Laboratory data

In the laboratory, CaCO3 (R-3c, calcite, natural crystal, cleavage plane, 77 K) shows a surface energy of 0.23 J/m².
In the laboratory, Si (Fd-3m, (110) face, diamond) shows a surface energy of 1.4 J/m².